Laboratory data

When K2S (for K-S) is measured, the bond length is 3.19 Å.
Researchers measured CuWO4 (short equatorial bonds of elongated CuO6 octahedron, for Cu-O) and found that its bond length is 1.98 Å.
Researchers measured Ho20Ru4I28 (P-43m, shortest of several Ho-Ru distances, for Ho-Ru, 293 K) and found that its bond length is 2.692 Å.
Researchers measured MnF3 (shortest of three Jahn-Teller distorted distances, for Mn-F) and found that its bond length is 1.79 Å.